Laboratory data

## Ge (Fd-3m, diamond, self-diffusion, for Ge)
Experimental results
diffusion prefactor D0: 10.8 cm²/s

## Ti (α, for He, 888 to 993 K)
Experimental results
diffusion prefactor D0: 1.1e-09 cm²/s

## SiO2 (amorphous, fused silica, 18O tracer, uptake from O2 gas, for O, 1173 to 1523 K)
Experimental results
diffusion prefactor D0: 4.3e-06 cm²/s

## GaSb (F-43m, zincblende, for Sn)
Experimental results
diffusion prefactor D0: 2.4e-05 cm²/s

## Co0.798Ni0.202 (for Co, 1363 to 1519 K)
Experimental results
diffusion prefactor D0: 2.42 cm²/s

## Pb (Fm-3m, fcc, for Pb)
Experimental results
diffusion prefactor D0: 1 cm²/s

## U (α, for U, 773 to 923 K)
Experimental results
diffusion prefactor D0: 0.002 cm²/s

## TiO2 (for O)
Experimental results
diffusion prefactor D0: 0.002 cm²/s

## Fe3Al (A2/B2, approximate composition, for Ni)
Experimental results
diffusion prefactor D0: 2900 cm²/s

## Si (Fd-3m, diamond cubic, self-interstitial contribution, with 4.95 eV, for Si)
Experimental results
diffusion prefactor D0: 2175.4 cm²/s

## Cu (chemical diffusion, 0.1% Co, for Co, 1073 to 1346 K)
Experimental results
diffusion prefactor D0: 0.6 cm²/s

## Th (polycrystal, β, for C)
Experimental results
diffusion prefactor D0: 0.022 cm²/s